Measurements on Se (polycrystal, grain-boundary excess enthalpy, nanocrystalline, 8.6 nm grains, crystallised from amorphous) yield a grain-boundary energy of 0.27 J/m².
By experiment, one obtains for Cu (fcc, high-angle grain boundary) a grain-boundary energy of 0.62 J/m².
Measurements on Fe (grain boundary, generally at elevated temperature) yield a grain-boundary energy of 0.78 J/m².
Measurements on Al (grain boundary) yield a grain-boundary energy of 0.33 J/m².
Measurements on Fe (δ, 1723 K) yield a grain-boundary energy of 0.47 J/m².
Measurements on Zn (general grain boundary) yield a grain-boundary energy of 0.34 J/m².
By experiment, one obtains for Al (general grain boundary) a grain-boundary energy of 0.33 J/m².
Measurements on Ni (polycrystal, nonspecial (random) boundaries, 1573 K) yield a grain-boundary energy of 0.73 J/m².
By experiment, one obtains for Fe a grain-boundary energy of 0.8 J/m².
Measurements on Cu (non-coherent twin boundary) yield a grain-boundary energy of 0.5 J/m².
By experiment, one obtains for Cu (typical value, 1198 K) a grain-boundary energy of 0.62 J/m².
By experiment, one obtains for Fe (δ, high-angle boundary, from groove-angle ratio and measured surface energy, 1773 K) a grain-boundary energy of 0.47 J/m².